Experimental results

[experimental] Cu2(AsO4)(OH) (Pnnm, at 589 nm, olivenite, natural sample, greatest principal value): refractive index = 1.9